Measured properties

By experiment, one obtains for TiBe12 (polycrystal, pressed sample, 100% dense) a density of 2.3 g/cm³.

By experiment, one obtains for Dy1.2Fe4Si9.8 (X-ray density, 768 K) a density of 5.5 g/cm³.

By experiment, one obtains for In (273 K) a density of 7.4 g/cm³.

By experiment, one obtains for ZnO (zincite, printed as specific gravity of mineral) a density of 5.7 g/cm³.

Measurements on ZnAl2Te4 yield a density of 5 g/cm³.

Measurements on Be3Al2Si6O18 (P6/mcc, beryl, 298 K) yield a density of 2.7 g/cm³.

By experiment, one obtains for Ni (Fm-3m, fcc, calculated from X-ray cell) a density of 8.9 g/cm³.

Measurements on BaAl2Si2O8 (celsian, printed as specific gravity) yield a density of 3.4 g/cm³.

By experiment, one obtains for MnO2 (P42/mnm, pyrolusite (beta, rutile type), approximate value) a density of 5 g/cm³.

By experiment, one obtains for P4S4 (α, monoclinic, 290 K) a density of 2.2 g/cm³.

By experiment, one obtains for CaPb3Al2Si10O24(OH)6 (P63/mmc, wickenburgite, calculated from X-ray cell) a density of 3.9 g/cm³.

By experiment, one obtains for B2O (rhombohedral, graphite type, quenched from high-pressure synthesis) a density of 2.2 g/cm³.